Forbidden gap
- quicksilver (Hg): 0 eV
- holmium dodecaboride (HoB₁₂): 0 eV
- holmium hexaboride: 0 eV
- holmium sesquisulfide (Ho₂S₃): 2.58 eV